Laboratory data

Measurements on InSb yield a static permittivity of 18.7.

By experiment, one obtains for LiIO3 (point group 6, along c) a static permittivity of 6.

By experiment, one obtains for Ba2NaNb5O15 (constant stress, at 1 kHz, along c) a static permittivity of 41.8.

By experiment, one obtains for SiO2 (epsilon11 component, at 94 GHz, in the basal plane, 298 K) a static permittivity of 4.42.

Measurements on CdTe (low frequency) yield a static permittivity of 11.

Measurements on BaPr2Ti4O12 (ceramic, at 1 MHz) yield a static permittivity of 91.

By experiment, one obtains for Sm0.5Li0.25Na0.25TiO3 (perovskite, at 10 GHz) a static permittivity of 90.

Measurements on Ba3ZnNb2O9 (ceramic, at 11 GHz) yield a static permittivity of 40.

By experiment, one obtains for Na0.43Ca0.57Al1.57Si2.43O8 (plagioclase, var. labradorite, at radio frequencies) a static permittivity of 6.61.

Measurements on LiNbO3 (constant strain (clamped), in the basal plane) yield a static permittivity of 44.

By experiment, one obtains for BeO (P63mc, wurtzite, at 1 MHz, 293 K) a static permittivity of 6.5.

By experiment, one obtains for Al2O3 (polycrystal, alumina) a static permittivity of 9.4.